Values from experiment

Task: give the experimental result for ThO2 (298 K).
Answer: formation enthalpy -1226.4 kJ/mol